Values from experiment

ZnS (above 1030 C, for Zn) | experimental | activation energy of diffusion 6.5 eV
Ag (dilute impurity, for Pb) | experimental | activation energy of diffusion 1.66 eV